Values from experiment

Researchers measured K2La(NO3)5(H2O)2 (at 1064.2 nm, d32, magnitude; sign opposite to d31) and found that its second-harmonic coefficient is 1.1 pm/V.

When NH4H2PO4 (at 1060 nm, d36) is measured, the second-harmonic coefficient is 0.55 pm/V.

Researchers measured LiTaO3 (d33, for mid-infrared use) and found that its second-harmonic coefficient is 10.7 pm/V.

When CsBe2BO3F2 (R32, d11) is measured, the second-harmonic coefficient is 0.5 pm/V.